Measured properties

When TlBa2Ca2Cu3O9 (Tl-1223, oxygen-deficient, O9-delta) is measured, the superconducting temperature is 117 K. Researchers measured YIrSi (Pnma, Co2Si type, oP12) and found that its superconducting temperature is 2.7 K. When YBa2Cu3O7 (oxygen-deficient O7-x) is measured, the superconducting temperature is 90 K. When ErBa2Cu3O7 is measured, the superconducting temperature is 92 K. Researchers measured C1.45Y0.9Zr0.1 (I-43d, D5c) and found that its superconducting temperature is 13 K. When Nd1.855Ce0.145CuO3.97 (ceramic, zero resistance) is measured, the superconducting temperature is 17.5 K. Researchers measured Ce3Mo6Se5 (Mo6PbS8 type) and found that its superconducting temperature is 5.7 K. When TlBa2Ca2Cu3O9 is measured, the superconducting temperature is 135 K. Researchers measured C (Fd-3m, diamond, B-doped) and found that its superconducting temperature is 4 K. Researchers measured Ta and found that its superconducting temperature is 4.33 K. Researchers measured Nb0.75Zr0.25 (bcc, 25 wt% Zr) and found that its superconducting temperature is 10.8 K. When Hg (solid, zero magnetic field; one of two values listed) is measured, the superconducting temperature is 4.153 K.